CdSe (F-43m, zincblende) by measurement -> density 5.7 g/cm³
B4C (ceramic, dense) by measurement -> density 2.5 g/cm³
PbFe6(SO4)4(OH)12 (R-3m, plumbojarosite, specific gravity) by measurement -> density 3.7 g/cm³
Ce2Si2O7 (P21/c, powder, type G (pseudo-orthorhombic, P21/n)) by measurement -> density 4.8 g/cm³